formula, source, melting point [°C]
Bi, lab-measured, 267.5
"Sn4Bi10Se19 (monoclinic, congruent)", lab-measured, 667